According to lab measurements, Ca9CdF2(PO4)6 (apatite) has a unit cell of a = 9.36 Å, c = 6.88 Å.
In the laboratory, ZnTe (film, epitaxial film grown in Ar, in-plane and surface-normal equal) shows a unit cell of a = 6.1 Å.
According to lab measurements, LaBi (Fm-3m, B1 (rock salt)) has a unit cell of a = 6.61 Å.
According to lab measurements, Cs4Th(NCS)8(H2O)2 has a unit cell of a = 13.52 Å, b = 13.696 Å, c = 16.226 Å.
According to lab measurements, B12Si3 has a unit cell of a = 6.33 Å, c = 12.736 Å.
According to lab measurements, KReO4 (I41/a, scheelite) has a unit cell of a = 5.68 Å, c = 12.7 Å.
According to lab measurements, LuCrO3 (orthorhombic) has a unit cell of c = 7.474 Å.
According to lab measurements, NaAlSi3O8 (low-temperature triclinic albite, natural sample) has a unit cell of a = 8.135 Å.
In the laboratory, NiB (CrB type) shows a unit cell of a = 2.925 Å, b = 7.396 Å, c = 2.966 Å.
In the laboratory, Al2(NH4)(PO4)2(OH)(H2O)2 (monoclinic, alternative cell setting, a and c interchanged) shows a unit cell of a = 9.553 Å, b = 9.577 Å, c = 9.617 Å.
In the laboratory, Sm1.10Sr1.90Cu2O5.55 (orthorhombic) shows a unit cell of a = 3.747 Å, b = 11.439 Å, c = 20.058 Å.
According to lab measurements, Pu2Ni17 (P63/mmc, Th2Ni17 type) has a unit cell of a = 8.3 Å, c = 8 Å.
In the laboratory, Ba3Zn0.3Co0.7NbTaO9 (ceramic, perovskite) shows a unit cell of a = 5.776 Å, c = 7.087 Å.
According to lab measurements, SiO2 (P42/mnm, stishovite, 296 K) has a unit cell of c = 2.663 Å.
In the laboratory, RbBr shows a unit cell of a = 6.9 Å.
According to lab measurements, CaSnO3 (perovskite, cubic or pseudocubic cell) has a unit cell of a = 3.92 Å.
In the laboratory, GdB4 (tetragonal MB4 type, 298 K) shows a unit cell of a = 7.145 Å, c = 4.048 Å.
In the laboratory, NbO0.99F2.25 (Pm-3m, ReO3 type) shows a unit cell of a = 3.889 Å.
In the laboratory, Tl0.5Pb0.5Sr2CuO5 (P4/mmm, O5+-delta) shows a unit cell of a = 3.736 Å, c = 9.022 Å.
In the laboratory, MnFe2O4 (Fd-3m, spinel) shows a unit cell of a = 8.511 Å.
According to lab measurements, TiTe2 (P-3m1, CdI2 type) has a unit cell of c = 6.48 Å.
In the laboratory, SrTiO3 (cubic) shows a unit cell of a = 3.91 Å.
According to lab measurements, NaLa0.6667Nb2O6F (Fd-3m, pyrochlore) has a unit cell of a = 10.489 Å.
According to lab measurements, PrCo4P9Ge3 (Im-3, filled skutterudite) has a unit cell of a = 7.917 Å.